Reported measurements

formula	monoclinic angle β (lab-measured) [°]
S (γ (monoclinic S8))	113